{"formula": "Pb5Sb8S17 (plagionite)", "source": "measured", "unit cell": "a = 13.486 Å, b = 11.866 Å, c = 19.983 Å"}
{"formula": "Pb4Bi2S7 (orthorhombic)", "source": "measured", "unit cell": "a = 13.51 Å, b = 23.41 Å, c = 4.11 Å"}
{"formula": "PtTi3 (Pm-3n, A15)", "source": "measured", "unit cell": "a = 5.024 Å"}
{"formula": "Pu2C3 (I-43d, Pu2C3 type)", "source": "measured", "unit cell": "a = 8.129 Å"}